Measured properties

[measured] Al72Pd19.5Mn8.5 (icosahedral quasicrystal): elastic constant C11 = 218 GPa
[measured] Al (298 K): elastic constant C11 = 106.75 GPa
[measured] Si0.65H0.35 (amorphous, film, a-Si:H, about 35 at% H, deposited at 300 K): elastic constant C11 = 90 GPa
[measured] ZnS (cubic, 298 K): elastic constant C11 = 101 GPa
[measured] Be (P63/mmc, hcp, 298 K): elastic constant C11 = 288.8 GPa
[measured] CaFeSi2O6 (hedenbergite, 298 K): elastic constant C11 = 222 GPa
[measured] KCl0.422Br0.578 (298 K): elastic constant C11 = 36.55 GPa
[measured] NaBr (240 K): elastic constant C11 = 41.53 GPa
[measured] Pb (cubic, 298 K): elastic constant C11 = 47 GPa
[measured] FeGe2 (293 K): elastic constant C11 = 244.4 GPa
[measured] PbTe: elastic constant C11 = 104 GPa
[measured] MgAl2O4 (spinel, 800 K): elastic constant C11 = 273.3 GPa
[measured] V2O3 (high-temperature metallic phase, 298 K): elastic constant C11 = 265 GPa
[measured] SiC (6H, mixed polytype specimen, predominantly 6H, 298 K): elastic constant C11 = 500 GPa
[measured] SiO2 (quartz, at 273 or 293 K): elastic constant C11 = 87 GPa
[measured] Al2Y: elastic constant C11 = 171 GPa
[measured] Fe (Im-3m, bcc): elastic constant C11 = 243.1 GPa
[measured] Mg (hexagonal, isothermal, 293 K): elastic constant C11 = 58.5 GPa
[measured] TeO2 (paratellurite): elastic constant C11 = 55.9 GPa
[measured] Cu3Au (Pm-3m, L1_2, 298 K): elastic constant C11 = 187 GPa
[measured] NaI (cubic, 298 K): elastic constant C11 = 30.2 GPa
[measured] CaF2 (cubic, 298 K): elastic constant C11 = 165 GPa
[measured] NH4Br (solid, 293 K): elastic constant C11 = 33.8 GPa
[measured] Be (P63/mmc, hcp α, 99.1% pure, 373 K): elastic constant C11 = 280.2 GPa
[measured] W (298 K): elastic constant C11 = 500 GPa
[measured] Ag (Fm-3m, A1, adiabatic, 298 K): elastic constant C11 = 124 GPa
[measured] ZnS (P63mc, wurtzite, adiabatic, 298 K): elastic constant C11 = 123.4 GPa
[measured] Ti0.596Nb0.404 (β (bcc), annealed 65 h at 1700 C): elastic constant C11 = 156.5 GPa
[measured] H2O (hexagonal ice, 250 K): elastic constant C11 = 14.1 GPa
[measured] V (cubic, 200 K): elastic constant C11 = 229.51 GPa
[measured] RbF (Fm-3m, NaCl type, 298 K): elastic constant C11 = 55.2 GPa
[measured] SiO2 (α quartz, constant electric field): elastic constant C11 = 86.7 GPa